Values from experiment

Tl (300 K) | lab-measured | elastic constant C33 53 GPa
PbMoO4 (tetragonal, 293 K) | lab-measured | elastic constant C33 95 GPa
Cd (P63/mmc, hcp, 300 K) | lab-measured | elastic constant C33 51 GPa
Sb (298 K) | lab-measured | elastic constant C33 44 GPa
MgF2 (tetragonal, 298 K) | lab-measured | elastic constant C33 199 GPa
Sn (tetragonal, adiabatic, 298 K) | lab-measured | elastic constant C33 87 GPa
NaAl11O17 (beta alumina) | lab-measured | elastic constant C33 245 GPa
Er (P63/mmc, hcp) | lab-measured | elastic constant C33 85 GPa
Hg2Cl2 (calomel, 293 K) | lab-measured | elastic constant C33 80 GPa
MgSiO3 (orthorhombic perovskite, 298 K) | lab-measured | elastic constant C33 435 GPa
WC (P-6m2, α-WC) | lab-measured | elastic constant C33 972 GPa
SiO2 (β-quartz, 853 K) | lab-measured | elastic constant C33 110 GPa
SiO2 (quartz (trigonal), 298 K) | lab-measured | elastic constant C33 106 GPa
CdSe (P63mc, wurtzite, adiabatic, 298 K) | lab-measured | elastic constant C33 85 GPa
AlPO4 (berlinite, approximately constant field) | lab-measured | elastic constant C33 87 GPa
GeO2 (P42/mnm, rutile structure, 298 K) | lab-measured | elastic constant C33 599 GPa
SrCO3 (strontianite (aragonite type), 298 K) | lab-measured | elastic constant C33 75 GPa
PbMg0.24Nb0.48Ti0.28O3 (PMN-28%PT, orthorhombic-type constants, constant electric field) | lab-measured | elastic constant C33 139 GPa
Er | lab-measured | elastic constant C33 85 GPa
CaSO4 (anhydrite) | lab-measured | elastic constant C33 112 GPa
AlPO4 (berlinite) | lab-measured | elastic constant C33 89 GPa
LiNbO3 (trigonal, 3m) | lab-measured | elastic constant C33 245 GPa
CdS (P63mc, wurtzite, adiabatic, 300 K) | lab-measured | elastic constant C33 92 GPa
Li2SO4(H2O) (monoclinic, 298 K) | lab-measured | elastic constant C33 54 GPa